Some typical values of the band gap are 0 eV for La4Sb3 and 1.86 eV for ZnLa2Se4.